Experimental results

- CoFe (Pm-3m, polycrystal, CsCl, for Fe, 928 to 995 K): activation energy of diffusion (lab-measured) 133 kcal/mol
- Fe0.9848Mo0.0152 (14C tracer, for C, 773 to 1073 K): activation energy of diffusion (lab-measured) 33.5 kcal/mol
- Pb2SiO4 (for Pb): activation energy of diffusion (lab-measured) 47 kcal/mol
- Nb0.66Ti0.34 (for Nb, 1763 to 2233 K): activation energy of diffusion (lab-measured) 73 kcal/mol
- Zr0.9742Ta0.0258 (for Zr, 1173 to 1473 K): activation energy of diffusion (lab-measured) 28 kcal/mol
- Nb (self-diffusion, high-temperature data, for Nb): activation energy of diffusion (lab-measured) 98 kcal/mol
- Na2Si2O5 (amorphous, glass, self-diffusion, for Na, 573 to 723 K): activation energy of diffusion (lab-measured) 18.9 kcal/mol
- Au0.495Cd0.505 (Pm-3m, B2, for Cd, 623 to 873 K): activation energy of diffusion (lab-measured) 29.2 kcal/mol